When SmVO3 (orthorhombic) is measured, the unit cell is a = 5.39 Å, b = 5.58 Å, c = 7.68 Å.